AlN (wurtzite, 298 K) by measurement -> band gap 6.2 eV
InAs (F-43m, sphalerite, conduction minimum at Gamma) by measurement -> band gap 0.4 eV
Cu2O (Pn-3m, cuprite) by measurement -> band gap 2.2 eV
Li2Nd2Ti3O10 (powder) by measurement -> band gap 3.6 eV
Y3Al5O12 (Ia-3d, garnet) by measurement -> band gap 6.6 eV
InP (F-43m, zincblende, direct) by measurement -> band gap 1.4 eV
SrTiO3 (perovskite) by measurement -> band gap 3.2 eV
C (amorphous, film, tetrahedral amorphous carbon (ta-C), approximate, 80% sp3 content) by measurement -> band gap 2.5 eV
AlP (F-43m, zincblende, indirect, optical, 0 K) by measurement -> band gap 2.5 eV
InAs (F-43m, zinc blende, 77 K) by measurement -> band gap 0.4 eV
ZnO (300 K) by measurement -> band gap 3.4 eV
ZnSe0.5Te0.5 by measurement -> band gap 2.3 eV
SiC (P63mc, 6H, 300 K) by measurement -> band gap 3.1 eV
AlSb (cubic, indirect (X), fit extrapolated to 0 K, 0 K) by measurement -> band gap 1.7 eV
BeS by measurement -> band gap 5.5 eV
Hg0.78Cd0.22Te (n-type, composition approximate, 2 to 10 K) by measurement -> band gap 0.1 eV
Pb17Sb12As4S41 (madocite) by measurement -> band gap 1.3 eV
TiO2 (approximate, rounded value) by measurement -> band gap 3.0 eV
Si (indirect, 300 K) by measurement -> band gap 1.1 eV
K2Sn4S9 (orthorhombic) by measurement -> band gap 2.7 eV
CdSe (film, thin cap layer on quantum well structure, contactless electroreflectance, 298 K) by measurement -> band gap 1.7 eV
ZnSiAs2 (298 K) by measurement -> band gap 1.7 eV
K3Sb (hexagonal, n-type) by measurement -> band gap 1.1 eV
ZnS (cubic, direct, position of the lower edge-doublet peak, thermoreflection) by measurement -> band gap 3.7 eV